Values from experiment

Q: What linear thermal expansion coefficient has been measured for Os (hexagonal, along c, 298 K)?
A: 5.8 10⁻⁶/K.

Q: What linear thermal expansion coefficient has been measured for SiC (350 K)?
A: 3.6 10⁻⁶/K.

Task: give the experimental result for Ca (fcc, 273 to 673 K).
Answer: linear thermal expansion coefficient 22 10⁻⁶/K

Task: give the experimental result for Mn2.05Co0.45Cu0.5O4 (spinel).
Answer: linear thermal expansion coefficient 8.5 10⁻⁶/K

Task: give the experimental result for Al2O3 (possibly elevated).
Answer: linear thermal expansion coefficient 8.1 10⁻⁶/K

Task: give the experimental result for Fe (γ, fcc).
Answer: linear thermal expansion coefficient 25 10⁻⁶/K

Q: What linear thermal expansion coefficient has been measured for BaLaCo2O6 (double perovskite, oxygen-deficient (O6-delta), high-temperature range, may include chemical expansion, 773 to 1173 K)?
A: 30 10⁻⁶/K.

Task: give the experimental result for Al2O3 (α (sapphire), in the basal plane, 298 K).
Answer: linear thermal expansion coefficient 4.5 10⁻⁶/K

Task: give the experimental result for Pd (polycrystal, 289 to 373 K).
Answer: linear thermal expansion coefficient 12 10⁻⁶/K

Q: What linear thermal expansion coefficient has been measured for Se (metallic selenium, 293 K)?
A: 37 10⁻⁶/K.

Task: give the experimental result for Si3N4 (above 500 C).
Answer: linear thermal expansion coefficient 3.9 10⁻⁶/K

Task: give the experimental result for Na (293 K).
Answer: linear thermal expansion coefficient 70 10⁻⁶/K

Task: give the experimental result for Bi4Ti3O12 (approximate, along a).
Answer: linear thermal expansion coefficient 6 10⁻⁶/K

Q: What linear thermal expansion coefficient has been measured for Er2(MoO4)3 (orthorhombic Sc2(WO4)3 type, along b, 298 to 1073 K)?
A: -3.3 10⁻⁶/K.

Task: give the experimental result for MgO (periclase, 2073 K).
Answer: linear thermal expansion coefficient 16 10⁻⁶/K

Task: give the experimental result for Al2O3 (sapphire, along 56 deg to c, 293 to 1973 K).
Answer: linear thermal expansion coefficient 9.3 10⁻⁶/K

Q: What linear thermal expansion coefficient has been measured for CaF2 (Fm-3m, fluorite, nominal 20-1000 C mean, from bond distances, 293 to 1273 K)?
A: 22 10⁻⁶/K.

Task: give the experimental result for MgFeTaO5 (along a).
Answer: linear thermal expansion coefficient 1.9 10⁻⁶/K

Task: give the experimental result for Pb (fcc, 83 to 292 K).
Answer: linear thermal expansion coefficient 26 10⁻⁶/K

Q: What linear thermal expansion coefficient has been measured for Fe3Si (493 to 1143 K)?
A: 14 10⁻⁶/K.

Task: give the experimental result for NiAl2O4 (spinel, mean value).
Answer: linear thermal expansion coefficient 8.1 10⁻⁶/K

Q: What linear thermal expansion coefficient has been measured for CaF2 (listed for H--doped CaF2, 100 K)?
A: 7.7 10⁻⁶/K.

Task: give the experimental result for WSi2.
Answer: linear thermal expansion coefficient 7 10⁻⁶/K

Q: What linear thermal expansion coefficient has been measured for ZnSe (F-43m, zinc blende, 373 K)?
A: 7.8 10⁻⁶/K.